Values from experiment

According to lab measurements, Al0.3Ga0.7As (film, direct gap at Gamma, low temperature, photoluminescence) has a pressure slope of the gap of 99 meV/GPa.
In the laboratory, GaAs shows a pressure slope of the gap of 126 meV/GPa.